Values from experiment

Measurements on C (diamond, type IIa) yield a linear thermal expansion coefficient of 1.5 10⁻⁶/K.

Measurements on Cr2(MoO4)3 (Pbcn, orthorhombic Sc2(WO4)3 type, average linear, 673 to 973 K) yield a linear thermal expansion coefficient of 1.52 10⁻⁶/K.

Measurements on Lu (in the basal plane, 600 K) yield a linear thermal expansion coefficient of 9 10⁻⁶/K.

By experiment, one obtains for LiTaO3 (linear term of polynomial fit, 25 C reference, along a, 298 K) a linear thermal expansion coefficient of 16.1 10⁻⁶/K.

By experiment, one obtains for SiO2 (quartz, in the basal plane, 273 to 373 K) a linear thermal expansion coefficient of 14.6 10⁻⁶/K.

Measurements on CaF2 (polycrystal, hot forged, 300 K) yield a linear thermal expansion coefficient of 18.9 10⁻⁶/K.

By experiment, one obtains for Mn (Fm-3m, γ, 273 to 1407 K) a linear thermal expansion coefficient of 45.6 10⁻⁶/K.

Measurements on Al2SiO4F2 (topaz, along c) yield a linear thermal expansion coefficient of 5.9 10⁻⁶/K.

By experiment, one obtains for Mo (300 K) a linear thermal expansion coefficient of 5.55 10⁻⁶/K.

By experiment, one obtains for (Fe0.97Mn0.03)3C (polycrystal, cementite, mean from 293 K to Curie temperature, along c, 293 K) a linear thermal expansion coefficient of 10 10⁻⁶/K.

By experiment, one obtains for LaCrO3 (mean across orthorhombic-rhombohedral transition, 298 to 1273 K) a linear thermal expansion coefficient of 9.2 10⁻⁶/K.

Measurements on Fe5Si3 (300 K) yield a linear thermal expansion coefficient of 8.2 10⁻⁶/K.